Values from experiment

## CaWO4 (I41/a, at 656.3 nm, scheelite, in the basal plane)
Measured results
refractive index: 1.9124

## Be(OH)2 (P212121, at 589 nm, behoite (β), least principal value)
Measured results
refractive index: 1.533

## SbTaO4 (at 589 nm, stibiotantalite, greatest principal value)
Measured results
refractive index: 2.46

## Pb5(PO4)3Cl (at 405 nm, pyromorphite, in the basal plane)
Measured results
refractive index: 2.144

## YAlO3 (Pnma, undoped, greatest principal value, 300 K)
Measured results
refractive index: 1.952

## Lu2SiO5 (doped with 0.2% Ce)
Measured results
refractive index: 1.82

## (NH4)H2PO4 (at 632.8 nm, tetragonal, along c, 297.95 K)
Measured results
refractive index: 1.4773

## Na2Ca2(CO3)3 (Amm2, at 589 nm, shortite, greatest principal value)
Measured results
refractive index: 1.57

## CeOSO4(H2O) (at 589 nm, greatest principal value)
Measured results
refractive index: 2.04

## ZrO2 (film, at 500 nm)
Measured results
refractive index: 2.07

## NH4NaHPO4(H2O)4 (at 589 nm, monoclinic, middle principal value)
Measured results
refractive index: 1.442

## RbH2AsO4 (at 546 nm, paraelectric, point group -42m, along c)
Measured results
refractive index: 1.52

## Sn (at 546.1 nm, bulk solid)
Measured results
refractive index: 1

## Pb5(PO4)3Cl (at 691 nm, pyromorphite, in the basal plane)
Measured results
refractive index: 2.041

## Pt(NH3)2(NO2)Cl (isomer with NH3 trans to NH3, least principal value)
Measured results
refractive index: 1.764

## NaBeSi3O7(OH) (at 535 nm, eudidymite, least principal value)
Measured results
refractive index: 1.5476

## Si (at 70175 nm)
Measured results
refractive index: 3.4188

## CdSe (P63mc, at 10600 nm, wurtzite, in the basal plane)
Measured results
refractive index: 2.43

## LiF (at 225.4 nm)
Measured results
refractive index: 1.42

## Na4Sn5O2S10(H2O)18 (at 589 nm, middle principal value)
Measured results
refractive index: 1.8

## TiO2 (I41/amd, film, at 320 nm, anatase, polycrystalline film)
Measured results
refractive index: 3.61

## NiSO4(H2O)7 (at 589 nm, morenosite, single value)
Measured results
refractive index: 1.489

## Cu3(CO3)2(OH)2 (at 589 nm)
Measured results
refractive index: 1.731

## Pb2SnO4 (at 589 nm, tetragonal, in the basal plane)
Measured results
refractive index: 2.29